Laboratory data

MgSeO4(H2O)6 | experimental | monoclinic angle β 98.1 °
V2TiO5 (berdesinskiite) | experimental | monoclinic angle β 111.47 °